Laboratory data

composition & method & static permittivity \\
\hline
BaCe2Ti4O12 (ceramic, at 1 MHz) & experiment & 90 \\
La0.9Bi0.1AlO3 (R-3c, ceramic, rhombohedral perovskite, at 50 Hz, 97% dense, strong frequency dispersion, 298 K) & experiment & 37.5 \\
AgBr (Fm-3m, NaCl structure) & experiment & 10.6 \\
Be2SiO4 (phenakite) & experiment & 6.21 \\
Yb2O3 (film, ALD film 3-30 nm on Si) & experiment & 10 \\
CaCO3 (calcite) & experiment & 7.4 \\
Si (at 100 GHz) & experiment & 11.68 \\
Ba3Zn0.25Mg0.75Nb2O9 (ceramic, microwave frequency) & experiment & 34 \\
BaSr4Nb4O15 (ceramic, microwave frequency) & experiment & 45 \\
Bi1.5ZnNb1.5O7 (film, cubic pyrochlore, polycrystalline film fired at 750 °C) & experiment & 150 \\
CaSiO3 (wollastonite, 298 K) & experiment & 8.6 \\
Ge (average low-frequency value, 298 K) & experiment & 16 \\